Reported measurements

According to lab measurements, SiO2 (α-quartz, adiabatic, constant field, 298 K) has an elastic constant C66 of 39.88 GPa.
According to lab measurements, Na0.76Ca0.24Al1.24Si2.76O8 (plagioclase, natural An24, finely twinned, treated as monoclinic, X=a Y=b Z=c*) has an elastic constant C66 of 33.3 GPa.
In the laboratory, LiNbO3 (constant electric field) shows an elastic constant C66 of 71.67 GPa.
According to lab measurements, Sr4KLiNb10O30 (293 K) has an elastic constant C66 of 67 GPa.
According to lab measurements, KH2PO4 has an elastic constant C66 of 6.2 GPa.
In the laboratory, NaNO2 (orthorhombic) shows an elastic constant C66 of 5 GPa.
According to lab measurements, Ca(OH)2 (P-3m1, portlandite) has an elastic constant C66 of 31.55 GPa.
According to lab measurements, BaTiO3 has an elastic constant C66 of 134 GPa.
In the laboratory, NH4H2PO4 (tetragonal) shows an elastic constant C66 of 6.6 GPa.
In the laboratory, Cd (80 K) shows an elastic constant C66 of 44.25 GPa.
In the laboratory, Mg (P63/mmc, hcp, 160 K) shows an elastic constant C66 of 18.01 GPa.
In the laboratory, BeO (hexagonal) shows an elastic constant C66 of 152 GPa.